Values from experiment

| compound | density [g/cm³], measured |
|---|---|
| TlLa5Se8 (I-43d, Th3P4 type) | 6.64 |
| La2S3 (cubic) | 4.99 |
| PbO (massicot (orthorhombic)) | 9.64 |
| Os (P63/mmc, hcp, 293 K) | 22.61 |
| Zn (hcp) | 7.13 |
| CuBr2 (monoclinic crystals) | 4.71 |
| Pb4Bi12Se6.2S15.8 (orthorhombic, calculated from X-ray cell) | 7.02 |
| CuCl (nantokite, cubic) | 4.14 |
| AgCl (Fm-3m, rock salt) | 5.59 |
| Pt2HgSe3 (P-3m1, jacutingaite, synthetic) | 10.9 |
| Mg3Si4O10(OH)2 (powder, talc, typical pigment, from specific gravity) | 2.7 |
| K2SnS3(H2O)2 (orthorhombic) | 2.06 |